Experimental results

formula & method & second-harmonic coefficient [pm/V] \\
\hline
LiNbO3 (at 1064 nm, d31, doped with 5% MgO) & experiment & 4.4 \\
BaB2O4 (d31) & experiment & 0.04 \\
HgGa2S4 (at 1064 nm, d31, absolute value, measured relative to d36 of HgGa2S4) & experiment & 6.7 \\
ZnTe (at 10600 nm, cubic, d14) & experiment & 92 \\
MgBaF4 (at 1064 nm, orthorhombic, d33) & experiment & 0.01 \\
CdGeAs2 (d36 (= d14 = d25)) & experiment & 236 \\
GaAs (F-43m, at 694 nm, zincblende, d14) & experiment & 256 \\
GdCa4O(BO3)3 (at 1064.2 nm, d12) & experiment & 0.31 \\